Measured properties

Na2Hg3Si2Se8 (tetragonal, calculated from X-ray cell) | experimental | density 5.617 g/cm³